In the laboratory, Fe80B20 (amorphous, mean distance from partial pair distribution, for B-Fe) shows a bond length of 2.14 Å.

According to lab measurements, CdSO4 (shortest Cd-O bond, for Cd-O) has a bond length of 2.228 Å.

In the laboratory, ZnSb (Pbca, shortest of three Zn-Sb distances, for Zn-Sb) shows a bond length of 2.64 Å.

According to lab measurements, B (amorphous, for B-B) has a bond length of 1.8 Å.

According to lab measurements, MnU6 (tI28, for Mn-Mn) has a bond length of 2.62 Å.

In the laboratory, Mg(OH)2 (CdX2 type (layered), for Mg-O) shows a bond length of 2.099 Å.

In the laboratory, Mo3Sb7 (Ir3Ge7 type, across the shared Sb1 square, for Mo-Mo) shows a bond length of 3 Å.

In the laboratory, MnCO3 (R-3c, calcite structure, for C-O) shows a bond length of 1.27 Å.

In the laboratory, WP (metal-metal distance in metal atom chains, for W-W) shows a bond length of 2.86 Å.

According to lab measurements, ScBO3 (R-3c, calcite type, average, for B-O) has a bond length of 1.35 Å.

According to lab measurements, Y3Al5O12 (Ia-3d, garnet, longer of two Y-O distances, for Y-O) has a bond length of 2.4323 Å.

According to lab measurements, BaCrO3 (P63/mmc, 14H, Cr(4)-O(3), for Cr-O) has a bond length of 1.953 Å.